{"formula": "Cr3Si (cubic)", "source": "experimental", "melting point [°C]": 1750}
{"formula": "Ti (commercially pure)", "source": "experimental", "melting point [°C]": 1660}
{"formula": "MgO (whiskers)", "source": "experimental", "melting point [°C]": 2850}
{"formula": "Na4P2O7(H2O2)6", "source": "experimental", "melting point [°C]": 59}